| compound | Curie-Weiss temperature [K], measured |
|---|---|
| Pd0.99946Mn0.00054 (dilute alloy, 0.054 at.% Mn) | 0.25 |